compound	thermal conductivity (measured) [W/(m K)]
Fe (173 K)	87
Ba8Ga16Sn30 (clathrate-I, p-type, 298 K)	0.4
Al2O3 (single crystal or low-porosity sintered, 373 K)	30.1
Al2O3 (373 K)	30.2
BeO (ceramic, sintered, 3-7% porosity, 373 K)	209
ZnO (P63mc, wurtzite, typical value)	100
Al2O3 (ceramic, 298 K)	28.2
Ru2Si3 (lattice part, 300 K)	4
BN (hexagonal, bilayer flake, not bulk, in the basal plane)	484
SiO2 (amorphous, fused silica, 298 K)	1.42
Si3N4 (ceramic, Y2O3 sintering aid, HIPed only, 298 K)	93
SiO2 (α-quartz, in the basal plane, 293 K)	6.2